Measured properties

[measured] WO3: optical gap = 2.75 eV
[measured] GaN (P63mc, wurtzite, two-dimensional nanosheets, UV-visible spectroscopy): optical gap = 3.3 eV